When KBr (293 to 333 K) is measured, the linear thermal expansion coefficient is 43 10⁻⁶/K.
Researchers measured BaTiO3 (ceramic, 273 to 1273 K) and found that its linear thermal expansion coefficient is 10 10⁻⁶/K.
Researchers measured Ta2O5 and found that its linear thermal expansion coefficient is 1.6 10⁻⁶/K.
When Al2O3 (ceramic, typical alumina ceramic) is measured, the linear thermal expansion coefficient is 7.2 10⁻⁶/K.
Researchers measured LiSrAlF6 (P-31c, colquiriite, Cr3+-doped, along c) and found that its linear thermal expansion coefficient is -10 10⁻⁶/K.
When V (300 K) is measured, the linear thermal expansion coefficient is 8.05 10⁻⁶/K.
Researchers measured TiB2 (hexagonal) and found that its linear thermal expansion coefficient is 8 10⁻⁶/K.
When Nb4AlC3 (ceramic, hot pressed, 473 to 1373 K) is measured, the linear thermal expansion coefficient is 7.2 10⁻⁶/K.
Researchers measured SiC (hexagonal) and found that its linear thermal expansion coefficient is 4.75 10⁻⁶/K.
When AlN (ceramic, commercial sintered ceramic) is measured, the linear thermal expansion coefficient is 5.2 10⁻⁶/K.
When Be (P63/mmc, hcp, 273 to 373 K) is measured, the linear thermal expansion coefficient is 11 10⁻⁶/K.
When Al (rounded to one significant figure) is measured, the linear thermal expansion coefficient is 20 10⁻⁶/K.